Reported measurements

formula, source, unit cell
"Co (α, hcp)", lab-measured, "a = 2.502 Å, c = 4.059 Å"
"BN (P63mc, wurtzite, after annealing)", lab-measured, "a = 2.55 Å, c = 4.213 Å"
"Al108Cu6Fe24Si6 (Im-3, powder, MI-type 1/1-1/1-1/1 approximant)", lab-measured, a = 12.48 Å
"Y2CoGa8 (P4/mmm, Ho2CoGa8 type)", lab-measured, "a = 4.226 Å, c = 11.04 Å"
Na2(SO4)(H2O)10 (mirabilite), lab-measured, "a = 11.512 Å, b = 10.37 Å, c = 12.847 Å"
"La0.9Ce0.1Fe12B6 (R-3m, SrNi12B6 type, 298 K)", lab-measured, "a = 9.63 Å, c = 7.61 Å"
BaCsP3O9(H2O)1, lab-measured, "a = 11.764 Å, b = 12.292 Å, c = 7.681 Å"
TlF (orthorhombic), lab-measured, "a = 5.19 Å, b = 5.506 Å, c = 6.092 Å"
LiCd (cubic), lab-measured, a = 6.703 Å
"Sc2FeRu2Rh3B2 (P4/mbm, 298 K)", lab-measured, "a = 9.349 Å, c = 3.019 Å"
Pb6(BO3)2(WO4)O2, lab-measured, "a = 18.49 Å, b = 6.36 Å, c = 11.679 Å"
Ni6S5 (orthorhombic), lab-measured, "a = 3.254 Å, b = 11.334 Å, c = 16.43 Å"
"Cu2CdSiS4 (orthorhombic, low-temperature modification)", lab-measured, a = 7.597 Å
"TaO (Fm-3m, NaCl type, 298 K)", lab-measured, a = 4.431 Å
"V3Rh (Pm-3n, A15)", lab-measured, a = 4.779 Å
"Ag3Sb (P63/mmc, hexagonal, A3 type)", lab-measured, "a = 2.96 Å, c = 4.79 Å"
Ba6Er2Al4O15 (monoclinic), lab-measured, "a = 18.377 Å, b = 5.937 Å, c = 7.888 Å"
BaSiF6 (BaSiF6 type), lab-measured, "a = 7.18 Å, c = 7.01 Å"
"Mg2Ho (P63/mmc, MgZn2 type)", lab-measured, c = 9.737 Å
(NH4)2Mg(SO4)2(H2O)6 (H4_4 ((NH4)2Mg(SO4)2(H2O)6 type)), lab-measured, "a = 9.28 Å, b = 12.57 Å, c = 6.2 Å"
Li0.5FeGa1.5O4 (spinel), lab-measured, a = 8.27 Å
"NaNbO3 (orthorhombic perovskite, 298 K)", lab-measured, "b = 15.516 Å, c = 5.503 Å"
"Sr2LaFe3O8.94 (R-3c, powder, distorted perovskite)", lab-measured, "a = 5.478 Å, c = 13.393 Å"
"Ba2FeReO6 (Fm-3m, rock-salt-ordered double perovskite)", lab-measured, a = 8.051 Å
"La0.55Li0.36Ti0.995Al0.005O3 (Pm-3m, perovskite)", lab-measured, a = 3.87 Å
"GaN (P63mc, wurtzite, matches standard card; nanowires 200-500 nm thick)", lab-measured, "a = 3.18 Å, c = 5.18 Å"
"SmBa2Cu3O7 (film, oxygen content not determined (written O6+delta); approximate; c-axis oriented MOCVD film on MgO or SrTiO3)", lab-measured, c = 11.71 Å
Pd2Ge (C22), lab-measured, a = 6.67 Å
Y2TeO6 (hexagonal), lab-measured, "a = 10.46 Å, c = 9.95 Å"
HoB15.5CN (trigonal), lab-measured, "a = 5.588 Å, c = 10.878 Å"
"Ba(Cd0.5Re0.5)O3 (perovskite, (NH4)3FeF6 type)", lab-measured, a = 8.322 Å
Pd2Si (Fe2P type), lab-measured, a = 6.5 Å